{"formula": "KCl (film, direct, Γ8- to Γ6+ interband transition, UV optical absorption, 10 K)", "source": "measured", "band gap [eV]": 8.9}
{"formula": "TiO2 (film, sol-gel electrode from ethanol, 800 C for 10 min)", "source": "measured", "band gap [eV]": 2.98}
{"formula": "Zn2In2S5 (R3m, IIIa, direct, E perpendicular to c, reflection, in the basal plane, 77 K)", "source": "measured", "band gap [eV]": 2.65}
{"formula": "InP (F-43m, zincblende, direct, 0 K)", "source": "measured", "band gap [eV]": 1.37}
{"formula": "As (amorphous, 300 K)", "source": "measured", "band gap [eV]": 1.2}
{"formula": "ZnSnAs2 (chalcopyrite, direct, lowest interband transition A)", "source": "measured", "band gap [eV]": 0.73}
{"formula": "Ga2Te3 (reinterpreted data, photoemission, 273 K)", "source": "measured", "band gap [eV]": 1.23}
{"formula": "BiOF (approximate value)", "source": "measured", "band gap [eV]": 3.6}
{"formula": "PbSe (Fm-3m, NaCl type, at L)", "source": "measured", "band gap [eV]": 0.26}
{"formula": "Ga0.9In0.1Sb (polycrystal, electrical and optical, 300 K)", "source": "measured", "band gap [eV]": 0.64}
{"formula": "(GaAs)0.96(ZnSe)0.04 (film, p-type, near-surface layer of graded epitaxial film)", "source": "measured", "band gap [eV]": 1.45}
{"formula": "GaInP2 (film)", "source": "measured", "band gap [eV]": 1.83}
{"formula": "CdTe (thermal gap from conductivity between 820 and 1350 K, intrinsic electrical conductivity)", "source": "measured", "band gap [eV]": 1.58}
{"formula": "Al0.0775Ga0.9225N (P63mc, film, wurtzite, from near-band-edge emission peak, n-type unintentionally doped, on sapphire, micro-photoluminescence, 298 K)", "source": "measured", "band gap [eV]": 3.62}
{"formula": "ZnSiP2 (I-42d, pseudodirect or indirect, weak, E perpendicular to c, possibly defect-related, absorption, 300 K)", "source": "measured", "band gap [eV]": 2.07}
{"formula": "Fe2O3 (R-3c, hematite, n-type)", "source": "measured", "band gap [eV]": 2.1}
{"formula": "CdSiAs2 (direct, 298 K)", "source": "measured", "band gap [eV]": 1.55}
{"formula": "CuIn0.85Ga0.32Se2.22 (film, Cu-poor absorber film, electroless-grown then Ga and In added)", "source": "measured", "band gap [eV]": 1.11}
{"formula": "In2S3 (film, buffer layer)", "source": "measured", "band gap [eV]": 2.7}
{"formula": "Si (indirect, rounded band-edge recombination energy)", "source": "measured", "band gap [eV]": 1.1}
{"formula": "CdS (0 K)", "source": "measured", "band gap [eV]": 2.58}
{"formula": "Na6Pb3(PS4)4 (α, trigonal, approximate)", "source": "measured", "band gap [eV]": 2.7}
{"formula": "Zn3As2 (I41cd, tetragonal, approximate value, 298 K)", "source": "measured", "band gap [eV]": 1.0}
{"formula": "HgS (α (cinnabar), direct, 298 K)", "source": "measured", "band gap [eV]": 2.03}
{"formula": "GaN (film, cubic, band-to-band emission energy, GaN grown in U-grooves on Si(100), cathodoluminescence, 5.7 K)", "source": "measured", "band gap [eV]": 3.29}
{"formula": "BN (hexagonal (α-BN), approximate)", "source": "measured", "band gap [eV]": 6.0}
{"formula": "ZrO2 (film, approximate value)", "source": "measured", "band gap [eV]": 5.6}
{"formula": "PbTe (Fm-3m, NaCl type, direct, at L point, 300 K)", "source": "measured", "band gap [eV]": 0.31}
{"formula": "Sn17Zn7P22Br8 (clathrate-I, thermal gap from intrinsic conductivity, temperature-dependent conductivity)", "source": "measured", "band gap [eV]": 0.11}
{"formula": "CsGeI3 (rhombohedral)", "source": "measured", "band gap [eV]": 1.6}
{"formula": "AlP (indirect, X valley, 300 K)", "source": "measured", "band gap [eV]": 2.49}
{"formula": "GaAs (2.4e+18 carriers per cm³, p-type, heavily doped, direct, 297 K)", "source": "measured", "band gap [eV]": 1.4}